Reported measurements

## GeO2 (P42/mnm, rutile structure, 298 K)
Measured results
elastic constant C11: 337.2 GPa

## CoO (425 K)
Measured results
elastic constant C11: 277 GPa